Measurements on Mn4N (corner site, for Mn) yield an ordered moment of 4 μB.
By experiment, one obtains for CrS (monoclinic, for Cr) an ordered moment of 3.4 μB.
By experiment, one obtains for NpPd3 (Pm-3m, for Np, 4.2 K) an ordered moment of 2 μB.
Measurements on CrAs (Pnma, for Cr, 4.2 K) yield an ordered moment of 1.7 μB.
By experiment, one obtains for Mn4N (Pm-3m, corner Mn site, for Mn, 300 K) an ordered moment of 3.7 μB.
By experiment, one obtains for Cr2BeO4 (Pnma, olivine, Cr II site, for Cr) an ordered moment of 2.8 μB.
By experiment, one obtains for UC0.10N0.90 (Fm-3m, NaCl type, for U) an ordered moment of 0.45 μB.
By experiment, one obtains for Nd0.45Y0.55MnO3 (b component of cycloid only, for Mn, along b, 2 K) an ordered moment of 3.3 μB.
By experiment, one obtains for DyBa2Cu3O7 (approximate, for Dy) an ordered moment of 7 μB.
By experiment, one obtains for USb (Fm-3m, NaCl type, for U) an ordered moment of 2.8 μB.
Measurements on MnS2 (Pa-3, for Mn, 4.2 K) yield an ordered moment of 5 μB.
By experiment, one obtains for Dy3Co11B4 (P6/mmm, 2e site, for Dy) an ordered moment of 9.8 μB.
By experiment, one obtains for Fe3Si (Fm-3m, Cu2MnAl type, Fe II site, for Fe) an ordered moment of 2.1 μB.
By experiment, one obtains for Ca2MnO4 (for Mn, along c) an ordered moment of 2 μB.
By experiment, one obtains for NpAs2 (P4/nmm, ZrSiS type, for Np) an ordered moment of 1.4 μB.
By experiment, one obtains for Dy (hexagonal, for Dy) an ordered moment of 9.5 μB.